Reported measurements

compound	magnetic order (measured)
Dy (below Curie temperature; antiferromagnetic between Curie and Néel temperatures)	ferromagnetic
FeSO4F	antiferromagnetic
Tb (4.2 K)	ferromagnetic
La0.67Ba0.22Sr0.11MnO3 (Pnma, polycrystal)	ferromagnetic
FeF3 (rhombohedral α, canted, weak ferromagnetism)	antiferromagnetic
La1.2Sr1.8Mn2O6.97 (ceramic, 10 K)	ferromagnetic
GdNiC2 (Amm2, CeNiC2 type)	antiferromagnetic
Sm1.1Dy1.9Ga0.8Fe4.2O12 (Ia-3d, garnet)	ferrimagnetic
GdAl3	antiferromagnetic
Fe3S4 (NiAs type)	ferrimagnetic
NiF2 (P42/mnm, rutile, canted, weak ferromagnetism)	antiferromagnetic
HoNiGe2 (Cmcm, CeNiSi2 type)	antiferromagnetic
Dy (P63/mmc, hcp, below 87 K)	ferromagnetic
Rb2AgF4 (2D ferromagnetic coupling)	ferromagnetic
MnO (rocksalt, spins ferromagnetic in (111) planes, adjacent planes antiparallel)	antiferromagnetic
BaFeO2.5 (monoclinic)	antiferromagnetic
Eu2TiO4 (K2NiF4 type)	ferromagnetic
YbMn2Si2	antiferromagnetic
Nd0.5Sr0.5MnO3 (charge-ordered state below about 150 K, zero field)	antiferromagnetic
GdB2C2	antiferromagnetic
FeS (troilite)	antiferromagnetic
Fe2O3 (γ)	ferrimagnetic
U3Sb4 (I-43d, Th3P4 type)	ferromagnetic
MnPt3 (ordered alloy)	ferromagnetic